Measured properties

Measurements on Ho2(HoSb)O7 (pyrochlore, approximate, complex non-collinear order) yield a Néel temperature of 2 K.
Measurements on DyFeO3 (rare-earth sublattice ordering only) yield a Néel temperature of 3.5 K.
By experiment, one obtains for Fe(N2H5)2(SO4)2 a Néel temperature of 6 K.
Measurements on DyFeO3 (Pnma, ordering of Dy sublattice) yield a Néel temperature of 3.7 K.
By experiment, one obtains for LaTiO3 (Pnma, distorted perovskite, GdFeO3-type, G-type order) a Néel temperature of 145 K.
By experiment, one obtains for (NH3)K3C60 (powder, approximate, NH3 content 0.98 to 1.14) a Néel temperature of 45 K.
By experiment, one obtains for ErRhSi (Pnma, TiNiSi type) a Néel temperature of 7.5 K.
Measurements on ErP (Fm-3m, NaCl type) yield a Néel temperature of 4 K.
Measurements on Nd2CuO4 yield a Néel temperature of 270 K.
By experiment, one obtains for Nd3Ga5O12 (Ia-3d, garnet) a Néel temperature of 0.52 K.
By experiment, one obtains for NdRh4B4 (upper of two antiferromagnetic transitions) a Néel temperature of 1.3 K.
By experiment, one obtains for Fe0.944O (wüstite, quenched, nonstoichiometric) a Néel temperature of 196 K.
Measurements on HoMn0.5Cr0.5O3 (Pnma, orthorhombic GdFeO3 type, upper of two Néel temperatures (Mn/Cr and Ho moments order separately)) yield a Néel temperature of 111 K.
By experiment, one obtains for CsMn0.9966Co0.0034Cl3(H2O)2 a Néel temperature of 4.9 K.
Measurements on MnSO4 (orthorhombic) yield a Néel temperature of 12 K.
Measurements on YMn2O5 (Pbam) yield a Néel temperature of 45 K.
By experiment, one obtains for DyCu2Si2 (I4/mmm, ThCr2Si2 type) a Néel temperature of 11 K.
By experiment, one obtains for La0.33Sr0.67MnO3 (film, A-type, random alloy film strained to substrate) a Néel temperature of 240 K.
Measurements on YbMn0.5Fe0.5O3 (P63cm, powder, hexagonal) yield a Néel temperature of 116 K.
By experiment, one obtains for CuCl2(H2O)2 a Néel temperature of 4.4 K.
Measurements on DyVO4 yield a Néel temperature of 3.1 K.
Measurements on Eu0.1Gd0.9Ba2Cu3O7 (oxygen content 7-delta) yield a Néel temperature of 2.1 K.
Measurements on HoNi2B2C yield a Néel temperature of 5 K.
Measurements on TmRh2Si2 yield a Néel temperature of 4.2 K.
Measurements on CaRuO3 (Cmcm, post-perovskite) yield a Néel temperature of 270 K.
By experiment, one obtains for Nd (P63/mmc, α, double c.p.h., special) a Néel temperature of 19 K.
By experiment, one obtains for Ca2MnO4 (I41/acd, layered perovskite, approximate) a Néel temperature of 113 K.
Measurements on YbMnO3 yield a Néel temperature of 87 K.
By experiment, one obtains for Gd2Cl3 a Néel temperature of 26 K.
By experiment, one obtains for Ag0.5In0.5Cr2S4 (Fd-3m) a Néel temperature of 17 K.
By experiment, one obtains for Tb0.51Sc0.49 a Néel temperature of 104 K.
Measurements on K2NiF4 (tetragonal, three-dimensional ordering) yield a Néel temperature of 97 K.